Laboratory data

composition, source, monoclinic angle β [°]
NbF5 (monoclinic), measured, 96.1
Cu3.3Fe0.7Bi5S10 (kupčíkite), measured, 108.57